Reported measurements

Experiment gives SnS2 (P-3m1, CdI2 type, indirect, allowed transitions, optical absorption, 300 K) a band gap of 2.2 eV. Experiments find that SiC (6H, indirect, 300 K) has a band gap of 3.0 eV. Experiments find that Sb2Te3 (R-3m, tetradymite, 298 K) has a band gap of 0.3 eV. Experiment gives Ag2S (β, high-temperature phase, above 177 C) a band gap of 0.4 eV.